Measured properties

By experiment, one obtains for MgO a melting point of 3060 K.
By experiment, one obtains for Cr a melting point of 2200 K.
Measurements on RbAg4I5 (P4332, α, cubic) yield a melting point of 501 K.
By experiment, one obtains for Ti (Im-3m, bcc) a melting point of 1940 K.
By experiment, one obtains for Se (lowest-melting solid form) a melting point of 490 K.
Measurements on Sr(NO3)2 yield a melting point of 891 K.
Measurements on CdCl2 (hexagonal) yield a melting point of 842 K.
By experiment, one obtains for Ni0.9Cr0.1 a melting point of 1700 K.
By experiment, one obtains for Ca3(AsO4)2 a melting point of 1720 K.
By experiment, one obtains for AgNO3 (β (rhombohedral)) a melting point of 483 K.
By experiment, one obtains for PuO2 (Fm-3m, fluorite) a melting point of 2940 K.
By experiment, one obtains for HfBe13 a melting point of 1870 K.